Laboratory data

composition, source, defect level above the valence band [eV]
"GaAs (acceptor, hole binding energy, approximate, for Mn)", measured, 0.11
"CoO (acceptor, second ionization, for Co vacancy)", measured, 0.65
"Ge (acceptor, singly charged state, for Fe)", measured, 0.34
"Si (acceptor, for Cs)", measured, 0.5
"Cd0.8Zn0.2Te (acceptor, donor on Te site, for Cd vacancy-donor complex (A centre))", measured, 0.15
"InSb (acceptor, second level, for Au)", measured, 0.066
"C (diamond, acceptor, natural diamond, for B)", measured, 0.368
"Ge (acceptor, (-/0) transition, activation enthalpy of hole trap, for vacancy-oxygen complex (VO))", measured, 0.32
"Ge (acceptor, impurity ionisation energy, for Zn)", measured, 0.033
"Ge (acceptor, first level, for Zn)", measured, 0.03
"Si (acceptor, for PtHx complex)", measured, 0.31
"InSb (acceptor, one of two Ag levels, for Ag)", measured, 0.03